composition, source, resistivity [μΩ cm]
"Rh (polycrystal, 1473.2 K)", experimental, 33
Os (293 K), experimental, 9.5
"TiC (Fm-3m, B1)", experimental, 68
NbC, experimental, 25